Reported measurements

- Si (acceptor ionization energy, for In): defect level above the valence band (experimental) 0.16 eV
- Ge (acceptor, singly charged state Fe-, p-type samples, for Fe): defect level above the valence band (experimental) 0.34 eV
- GaN (acceptor, substitutional on Ga site, for Mg): defect level above the valence band (experimental) 0.17 eV
- GaN (acceptor ionization energy, for Mn): defect level above the valence band (experimental) 1.8 eV
- Si (CiOi, +/0 transition, 3 MeV proton irradiated, for interstitial carbon-interstitial oxygen pair): defect level above the valence band (experimental) 0.384 eV
- GaAs (acceptor, substitutional, for Co, 4.2 K): defect level above the valence band (experimental) 0.14 eV
- GaAs (acceptor on Ga site, for Mg): defect level above the valence band (experimental) 0.0288 eV
- GaN (0/+ transition, N site, for C): defect level above the valence band (experimental) 0.33 eV